composition & method & superconducting temperature [K] \\
\hline
CeCu2Si2 (sample 1) & experiment & 0.53 \\
ErMo6Se8 & experiment & 6 \\
Ga (metastable intermediate phase formed from amorphous at 15 K) & experiment & 6.2 \\
Mo3Ge (amorphous) & experiment & 7.2 \\